Values from experiment

Researchers measured LaCd2 (P-3m1, CdI2 type) and found that its unit cell is a = 5.08 Å, c = 3.46 Å.
Researchers measured CuCr2O4 (tetragonally distorted spinel) and found that its unit cell is a = 8.53 Å.
Researchers measured ZnTe (film, 3e+19 carriers per cm³, N-doped p-type epitaxial film, surface-normal, along [001]) and found that its unit cell is a = 6.1 Å.
Researchers measured Cu2Se (film, low-temperature modification, hexagonal cell, epitaxial on NaCl) and found that its unit cell is a = 7.07 Å, c = 6.68 Å.
Researchers measured Cu2ZnSiTe4 (tetragonal) and found that its unit cell is a = 5.96 Å, c = 11.79 Å.
Researchers measured Te (P3221) and found that its unit cell is a = 4.45 Å, c = 5.91 Å.
When Tl2Ba2CuO6 (Tl-2201) is measured, the unit cell is a = 3.87 Å, c = 23.1 Å.
Researchers measured Ba3In2P4 (monoclinic) and found that its unit cell is a = 13.97 Å, b = 10.87 Å, c = 7.06 Å.
When AmRh2 (Fd-3m, cubic Laves phase (MgCu2 type)) is measured, the unit cell is a = 7.51 Å.
Researchers measured KFeF4 (orthorhombic, 298 K) and found that its unit cell is a = 7.76 Å.
Researchers measured TmCrO3 (orthorhombic) and found that its unit cell is a = 5.21 Å, b = 5.51 Å, c = 7.5 Å.
When BaTiF6 (R-3m, BaSiF6 type) is measured, the unit cell is a = 7.37 Å, c = 7.25 Å.
When GdCo12B6 (R-3m, SrNi12B6 type, 298 K) is measured, the unit cell is c = 7.43 Å.
When CaPd2 (Fd-3m, MgCu2 type) is measured, the unit cell is a = 7.65 Å.
Researchers measured Ge6La11Ni4 and found that its unit cell is a = 18.64 Å, b = 4.38 Å, c = 14.19 Å.
Researchers measured KNO3 (R-3c, calcite type, 401 K) and found that its unit cell is a = 5.42 Å, c = 19.28 Å.
Researchers measured Mn(OH)2 (hP3) and found that its unit cell is a = 3.32 Å.
When Ni3S2 (R32) is measured, the unit cell is a = 5.75 Å, c = 7.14 Å.
Researchers measured CrTaO4 (P42/mnm, rutile type) and found that its unit cell is a = 4.64 Å, c = 3.02 Å.
Researchers measured V3Si (Pm-3n, beta-tungsten type, cubic phase, low temperature above 21 K transformation) and found that its unit cell is a = 4.72 Å.
Researchers measured RbBe2BO3F2 and found that its unit cell is a = 4.43 Å, c = 19.76 Å.
Researchers measured CsSc(SO4)2 (P321, powder, trigonal, anhydrous alum type) and found that its unit cell is a = 5.09 Å.
When TmRh4B4 (P42/nmc, CeCo4B4 type) is measured, the unit cell is a = 5.29 Å, c = 7.36 Å.
When Cu(N3)2(NH3)2 is measured, the unit cell is a = 6.39 Å, b = 7.45 Å, c = 12.71 Å.